Measured properties

As measured, BCl(N(SiCl3)2)2 is found to have a melting point of 62 °C.
Cd3Sb2 (metastable phase, maximum of metastable liquidus) was studied experimentally, and its melting point equals 423 °C.
Al2O3 (approximate, calcined alumina, at least 99.1% pure) was studied experimentally, and its melting point equals 2040 °C.
Na5Sm9F32 (cubic, incongruent) was studied experimentally, and its melting point equals 1060 °C.
PBr17 was studied experimentally, and its melting point equals 14 °C.
Co(PO2F2)2 (powder) was studied experimentally, and its melting point equals 173 °C.
Li3N (P6/mmm, hexagonal) was studied experimentally, and its melting point equals 840 °C.
CoSi was studied experimentally, and its melting point equals 1420 °C.